Measured properties

compound, source, density [kg/m³]
"Re (P63/mmc, hcp)", experimental, 21010
HfN, experimental, 13840
Y2Ti2O7 (Fd-3m), experimental, 5030
"H2O (ice, solid ice)", experimental, 917